Reported measurements

Experiment gives AgGaSe2 (in the basal plane) an electronic permittivity of 6.8.
Experiments find that As (amorphous, film, from low-frequency refractive index) has an electronic permittivity of 18.4.